LaAg0.36Au0.64Sb2 (powder) by measurement -> unit cell a = 4.42 Å, c = 10.572 Å
Nb2Co(P2O7)3 by measurement -> unit cell a = 15.32 Å, b = 7.89 Å, c = 6.49 Å